## (NH4)2BeF4 (least principal value)
Experimental results
refractive index: 1.392